By experiment, one obtains for K2Ca23Si12O48 (at 589 nm, orthorhombic, least principal value) a refractive index of 1.695. Measurements on UO2(NO3)2(H2O)6 (orthorhombic, yellow light, middle principal value) yield a refractive index of 1.4967.